Experimental results

[experimental] Ba0.93Sr0.07Ti0.9Zr0.1O3 (ceramic, cubic): unit cell = a = 4.012 Å
[experimental] GeSe (SnS type): unit cell = b = 3.852 Å
[experimental] Nb3Sn (explosively synthesised, disordered, traces of unreacted elements): unit cell = a = 5.287 Å
[experimental] GdPMo12O40(H2O)30 (Fd-3m, cubic, structure type B): unit cell = a = 23.15 Å
[experimental] Au (Fm-3m, fcc): unit cell = a = 4.065 Å
[experimental] C3N4 (cubic): unit cell = a = 3.878 Å
[experimental] UO2SO4(H2O)3: unit cell = a = 12.58 Å, b = 17 Å, c = 6.73 Å
[experimental] (NH4)2SiF6 (Fm-3m, K2PtCl6 type (J1_1)): unit cell = a = 8.37 Å
[experimental] Gd3AlC0.9 (Pm-3m, perovskite): unit cell = a = 4.9 Å
[experimental] Yb4Ni10Ga21 (Ho4Ni10Ga21 type): unit cell = a = 20.77 Å, b = 15.41 Å, c = 4.066 Å
[experimental] Cr3C2 (orthorhombic): unit cell = a = 5.533 Å, b = 2.829 Å, c = 11.472 Å
[experimental] Na2CrO4 (P63/mmc, high-temperature hexagonal, high-temperature form): unit cell = a = 5.691 Å, c = 7.478 Å
[experimental] Li6Cu2.6GeCo4Sn12S32 (cubic, electrochemically lithiated): unit cell = a = 10.178 Å
[experimental] FeSb (P63/mmc, NiAs type, 298 K): unit cell = a = 4.072 Å, c = 5.14 Å
[experimental] EuSO4 (powder): unit cell = c = 6.871 Å
[experimental] Ca6Al12Si12O48(H2O)30 (powder, zeolite A, calcium ion exchanged): unit cell = a = 12.26 Å